Values from experiment

formula & method & standard entropy [J/(mol K)] \\
\hline
Fe (298.15 K) & experiment & 27.31 \\
FeS (P-62c, troilite, 298 K) & experiment & 60.3 \\
V3O5 (298 K) & experiment & 163 \\
SiO2 (γ-tridymite, 298 K) & experiment & 43.51 \\
Cu2O & experiment & 93.14 \\
Sr(IO3)2 (triclinic) & experiment & 243 \\
U3Si (body-centred tetragonal) & experiment & 174 \\
NaNO2 (298 K) & experiment & 103.8 \\
CaCO3 (298 K) & experiment & 88 \\
LiBr(H2O)2 (298 K) & experiment & 162.3 \\
GaI3 (orthorhombic) & experiment & 209 \\
CaF2 (fluorite, 298.15 K) & experiment & 68.87 \\
LaPO4 (P21/c, monazite, 298 K) & experiment & 108.7 \\
Bi (298 K) & experiment & 57 \\
Gd (298 K) & experiment & 68.1 \\
ZrN (cubic, 298 K) & experiment & 38.9 \\
LiOH(H2O) & experiment & 74.06 \\
S (rhombic, 298 K) & experiment & 31.88 \\
Ag2FeSnSe4 (second of two phase regions, 298 K) & experiment & 334.9 \\
TlCl3 (298 K) & experiment & 152.3 \\
Fe (α, 298 K) & experiment & 27.32 \\
SnO (298 K) & experiment & 56.52 \\
I2 (Cmce, A14 (orthorhombic), 298 K) & experiment & 116.14 \\
Sb2S3 (298 K) & experiment & 182.1 \\